Fe14Pr2B (tetragonal) by measurement -> unit cell a = 8.8 Å, c = 12.2 Å
Ba0.95Ca0.05Ti0.95Sn0.05O3 (P4mm, powder, tetragonal, two-phase refinement, coexisting with orthorhombic phase, 300 K) by measurement -> unit cell a = 4 Å, c = 4.012 Å